{"formula": "TiAl (γ, ordered tetragonal)", "source": "experimental", "density [g/cm³]": 3.9}
{"formula": "Pb (298 K)", "source": "experimental", "density [g/cm³]": 11}
{"formula": "BaSiO3 (rhombic)", "source": "experimental", "density [g/cm³]": 4.4}
{"formula": "Cs2NaLaBr6 (Ce-doped)", "source": "experimental", "density [g/cm³]": 3.9}